Measured properties

Researchers measured TiN0.935 and found that its Seebeck coefficient is -7.1 μV/K.
Researchers measured Lu (1000 K) and found that its Seebeck coefficient is 0 μV/K.
Researchers measured Fe2VAl0.95Ge0.05 (negative extremum versus temperature, 250 K) and found that its Seebeck coefficient is -140 μV/K.
Researchers measured Ge0.94Mn0.06Te (polycrystal, 1.8e+21 carriers per cm³, rhombohedral, p-type, 298 K) and found that its Seebeck coefficient is 47 μV/K.
Researchers measured InGaZn3O6 (amorphous, film, 6e+19 carriers per cm³, n-type, nominal target composition, film Zn content differs, 298 K) and found that its Seebeck coefficient is -61 μV/K.
Researchers measured W (older Pb reference scale, 80 K) and found that its Seebeck coefficient is -3.7 μV/K.
Researchers measured K and found that its Seebeck coefficient is -14 μV/K.
Researchers measured ScB2 and found that its Seebeck coefficient is -7.7 μV/K.